Experimental results

composition	core-level binding energy (measured) [eV]
DyFeO3 (powder, orthorhombic perovskite, 1s, lattice oxygen, for O)	528.8
Ta3N5 (film, 4f7/2, porous nanocrystalline film, residual oxygen, for Ta)	24.5
Si2N2O (powder, 1s, for N)	397.3
K2TeO4 (3d5/2, for Te)	576.4
H2SeO3 (3d5/2, for Se)	59.2
Zr(OH)4 (Zr 3d3/2, for Zr)	184.9
In (3p3/2, for In)	665.1
B2O3 (B 1s, C 1s = 284.6 eV, in Ti+BN heated at 1400 °C, for B)	193.1
Tl (3d5/2, for Tl)	2389
LiBF4 (B 1s, for B)	196.3
CuInS2 (powder, 2p3/2, for S)	161.76
As (3d, relative to valence band top, for As)	41.7
YBa2Cu3O7 (film, Ba 4d main peak of doublet, superconducting-phase component, plasma-sprayed layer, C 1s at 285.1 eV, for Ba)	88
In (4d5/2, for In)	16
Au (4f5/2, for Au)	87.4
K2SiF6 (3s, charging-corrected, relative to vacuum, for K)	38.6
TiO2 (I41/amd, anatase, O 1s, for O)	530
WC (C 1s, referenced to hydrocarbon C 1s at 285.0 eV, for C)	283.1
Tm (4d, doublet not resolved, for Tm)	175.5
MnSiO3 (2p3/2, for Mn)	642.3
TaN (film, 4f5/2, after 40 s Ar+ sputtering, C 1s at 284.8 eV, for Ta)	24.3
Pt (4f7/2, bulk metal, relative to Fermi level, for Pt)	71.2
Mn (2s, for Mn)	769.1
ZrO2 (3d, for Zr)	182.9
Th (4s1/2, for Th)	1330
Cu (2p3/2, calibration reference, for Cu)	932.62
CuO (1s, referenced to adventitious C 1s at 284.9 eV, for O)	529.8
Au (4f7/2, metallic state, for Au)	84
Ce2(SO4)3(H2O)8 (3d5/2, relative to vacuum level, for Ce)	889.9
Cu3BiS3 (wittichenite, 2p3/2, after surface cleaning, for S)	161.47
In2O3 (In 4d, for In)	19
Ti (L1 (2s), for Ti)	564